compound	refractive index (experimental)
UO2(NO3)2(H2O)6 (at 589 nm, orthorhombic, greatest principal value)	1.58
K3Fe(CN)6 (at 589 nm, least principal value)	1.566